Measurements on KNbO3 (approximate value, 293 K) yield a static permittivity of 700.
By experiment, one obtains for NH4H2PO4 (small alternating voltage, along c, 298 K) a static permittivity of 15.5.
Measurements on Al4Si4O10(OH)8 (kaolinite, at 50 Hz) yield a static permittivity of 9.1.
Measurements on Pb(In0.315Nb0.315Ti0.37)O3 (perovskite, 33 component, constant stress, morphotropic phase boundary composition) yield a static permittivity of 2000.
Measurements on Ba0.5Sr0.5TiO3 (ceramic, at 10 kHz, 298 K) yield a static permittivity of 1748.
Measurements on KH2PO4 (point group -42m, along c) yield a static permittivity of 21.
By experiment, one obtains for Ca0.61Nd0.26TiO3 (ceramic, at 3 GHz) a static permittivity of 108.
Measurements on Al2O3 (at 14 GHz, 773 K) yield a static permittivity of 9.85.
Measurements on Bi4(GeO4)3 (eulytite structure, 298 K) yield a static permittivity of 16.4.
By experiment, one obtains for Ca(Mg0.2Ta0.4Ti0.4)O3 (ceramic, at microwave frequency) a static permittivity of 60.
Measurements on Pb(Mg0.23333Nb0.46667Ti0.3)O3 (film, thin film, at 1 kHz, along [001]) yield a static permittivity of 1100.
By experiment, one obtains for Li0.06(K0.5Na0.5)0.94NbO3 (at 1 kHz) a static permittivity of 360.
Measurements on La5AlTi3O15 (ceramic, at microwave frequencies) yield a static permittivity of 33.
By experiment, one obtains for BaCoF4 (at 100 MHz, along c, 298 K) a static permittivity of 8.
Measurements on (NH4)2BeF4 (at 100 kHz, along a, 123 K) yield a static permittivity of 7.8.
By experiment, one obtains for Mg3La4Al44O75 (ceramic, at microwave frequency) a static permittivity of 13.